Q: What density has been measured for Sr3Al2N4 (orthorhombic, calculated from lattice parameters)?
A: 4.38 g/cm³.

Task: give the experimental result for As4S3 (Pnma, dimorphite II).
Answer: density 3.6 g/cm³

Q: What density has been measured for LiSc(MoO4)2?
A: 3.5 g/cm³.

Q: What density has been measured for ZnS (cubic or hexagonal, not distinguished)?
A: 4.1 g/cm³.

Task: give the experimental result for Mn11.55Pd65.45P23 (amorphous).
Answer: density 9.51 g/cm³

Q: What density has been measured for Ca2SiO4 (P63/mmc, powder, α, 1818 K)?
A: 2.946 g/cm³.

Task: give the experimental result for InSmTe3 (hexagonal).
Answer: density 7.15 g/cm³

Q: What density has been measured for Tm?
A: 9.346 g/cm³.

Task: give the experimental result for Ag2HgI4 (298 K).
Answer: density 6.1 g/cm³

Q: What density has been measured for PbMoO4 (wulfenite, natural mineral, specific gravity)?
A: 6.88 g/cm³.

Q: What density has been measured for TlF (Fmmm, orthorhombic)?
A: 8.23 g/cm³.

Task: give the experimental result for ZnGeP2.
Answer: density 4.162 g/cm³

Q: What density has been measured for S (sulfur, printed as specific gravity)?
A: 2.1 g/cm³.

Task: give the experimental result for K2Ca(SO4)2(H2O) (syngenite, listed as specific gravity).
Answer: density 2.6 g/cm³

Task: give the experimental result for ZrMo2O8 (C2/c, powder, monoclinic, X-ray density).
Answer: density 4.771 g/cm³

Task: give the experimental result for MgCl2 (298 K).
Answer: density 2.325 g/cm³

Task: give the experimental result for Ni6Fe2(CO3)(OH)16(H2O)4 (reevesite, calculated from X-ray cell).
Answer: density 2.89 g/cm³

Q: What density has been measured for Fe3O4 (Fd-3m, spinel, 293 K)?
A: 5.24 g/cm³.

Q: What density has been measured for Cu14Pd70.864Si15.136 (amorphous)?
A: 10.35 g/cm³.

Task: give the experimental result for Na5Al3(AsO3(OH))4(AsO2(OH)2)2(SO4)2(H2O)4 (juansilvaite).
Answer: density 3.01 g/cm³

Q: What density has been measured for OsGe2 (C2/m, monoclinic, OsGe2 type)?
A: 11.9 g/cm³.

Q: What density has been measured for KNO2 (specific gravity)?
A: 1.915 g/cm³.

Task: give the experimental result for Tl5Ag4As6SbS15 (raberite).
Answer: density 5.65 g/cm³

Q: What density has been measured for Ba(ClO4)2 (hexagonal, 298 K)?
A: 3.681 g/cm³.

Q: What density has been measured for PdSe2 (Pbca, distorted pyrite-type orthorhombic)?
A: 6.77 g/cm³.

Q: What density has been measured for WC (approximate, 297 K)?
A: 15.8 g/cm³.

Task: give the experimental result for DyBr3.
Answer: density 4.78 g/cm³

Task: give the experimental result for Sr2P2O7 (Pna21, α).
Answer: density 3.65 g/cm³

Task: give the experimental result for Fe2P (hexagonal).
Answer: density 6.9 g/cm³

Task: give the experimental result for LiAlSi2O6 (spodumene, typical value for natural gem crystals).
Answer: density 3.18 g/cm³

Q: What density has been measured for KCl (Fm-3m, sylvite)?
A: 2 g/cm³.

Q: What density has been measured for Be(NO3)2(H2O)3 (printed as specific gravity)?
A: 1.56 g/cm³.